Cd (heat of sublimation at 0 K, 0 K) | measured | cohesive energy 1.1596 eV per atom
Cs | measured | cohesive energy 0.83 eV per atom